By experiment, one obtains for HfO2 (with ZnO, HfO2's edge is higher) a size of the conduction band offset of 2.29 eV.